CaMgSi2O6 (diopside) | measured | heat of fusion 138 kJ/mol
Cd (hcp) | measured | heat of fusion 6.4 kJ/mol
LiH (fcc) | measured | heat of fusion 22 kJ/mol
Ag (Fm-3m, fcc) | measured | heat of fusion 11 kJ/mol
Co | measured | heat of fusion 16 kJ/mol
Fe | measured | heat of fusion 14 kJ/mol
K (Im-3m, bcc) | measured | heat of fusion 2.3 kJ/mol
Co (β) | measured | heat of fusion 16 kJ/mol
MoCl5 (monoclinic) | measured | heat of fusion 19 kJ/mol
InI3 | measured | heat of fusion 20 kJ/mol
Al | measured | heat of fusion 11 kJ/mol
SeOCl2 | measured | heat of fusion 4.2 kJ/mol
PrBr3 | measured | heat of fusion 47 kJ/mol
Ag2S | measured | heat of fusion 7.9 kJ/mol
KBO2 | measured | heat of fusion 31 kJ/mol
Nb (Im-3m, bcc) | measured | heat of fusion 30 kJ/mol